Task: give the experimental result for Cs3Co(NO2)6.
Answer: unit cell a = 11.17 Å

Task: give the experimental result for Mg9Si5 (P63).
Answer: unit cell a = 12.411 Å, c = 12.345 Å

Q: What unit cell has been measured for URuGa (P-62m, Fe2P type, along c)?
A: c = 3.818 Å.

Q: What unit cell has been measured for Ge9Sn3Sb2Te15 (cubic, quenched metastable high-temperature phase)?
A: a = 6.054 Å.